Reported measurements

composition	density (experimental) [g/cm³]
NaHPO3(H2O)3	1.8
K2MnF5 (298 K)	3
Na2ZnGe2S6 (monoclinic, calculated from X-ray cell)	3
Na2Cu(SO4)2(H2O)2 (P21/c, kroehnkite, calculated from X-ray cell)	3